Laboratory data

compound, source, density [g/cm³]
"SrFe9Al3O19 (powder, M-type hexaferrite)", measured, 4.84
"Mn22.6Si5.4C4 (P1, triclinic Mn8Si2C)", measured, 6.71
Y3Al5O12 (Ce-doped scintillator), measured, 4.55
"KNO2 (printed as specific gravity, 293 K)", measured, 1.9
"Cu3(AsO4)2 (P21/c, lammerite, X-ray density from cell)", measured, 5.263
Th3Ge, measured, 11
"Si (crystalline, 300 K)", measured, 2.32
Pb (printed as specific gravity), measured, 11.5